Table 9. Band-gap energy of some solids
Material	$E_g$ (eV)
PdSe	0.2
PdSb	0
LaPdSi3	0
PdSbTe	0
Cs2PdBr6	1.6
Pd2Se	0
PdP2	0.65
Bi2Pd	0
Pd0.5Co0.5	0
P3Pd7	0